{"formula": "Ti0.1Nb0.9 (calorimetric)", "source": "experimental", "Debye temperature [K]": 264}
{"formula": "La1.82Sr0.18CuO4 (oxygen content 4-y, calorimetric)", "source": "experimental", "Debye temperature [K]": 360}
{"formula": "Ag (fit of heat capacity over whole temperature range, calorimetric)", "source": "experimental", "Debye temperature [K]": 220}
{"formula": "Mo", "source": "experimental", "Debye temperature [K]": 450}
{"formula": "La (Debye fit to heat capacity where Cv is about half the Dulong-Petit value, calorimetric)", "source": "experimental", "Debye temperature [K]": 132}
{"formula": "EuRu2Ge2 (from anisotropic recoil-free fraction, in the basal plane)", "source": "experimental", "Debye temperature [K]": 180}
{"formula": "Cu (Debye-model fit to specific heat, calorimetric)", "source": "experimental", "Debye temperature [K]": 309}
{"formula": "Y (determined at low temperature)", "source": "experimental", "Debye temperature [K]": 256}
{"formula": "Er (low-temperature value)", "source": "experimental", "Debye temperature [K]": 195}
{"formula": "Zr (Im-3m, bcc, approximate value)", "source": "experimental", "Debye temperature [K]": 212}
{"formula": "In (limit T to 0 K, calorimetric)", "source": "experimental", "Debye temperature [K]": 112}
{"formula": "Mn (mostly from low-temperature calorimetry)", "source": "experimental", "Debye temperature [K]": 410}
{"formula": "Ta2AlC (211 MAX phase, calorimetric)", "source": "experimental", "Debye temperature [K]": 326}
{"formula": "Cs (0 K)", "source": "experimental", "Debye temperature [K]": 40}
{"formula": "Ni (high-temperature value, T > theta/5, calorimetric)", "source": "experimental", "Debye temperature [K]": 390}
{"formula": "Mg1.8Fe0.2SiO4 (olivine, derived from measured elastic moduli at T, elastic, 1400 K)", "source": "experimental", "Debye temperature [K]": 662}